{"formula": "Ni (film, electrodeposited at 4 A/dm2, no CNT)", "source": "experimental", "nanoindentation hardness [GPa]": 3.1}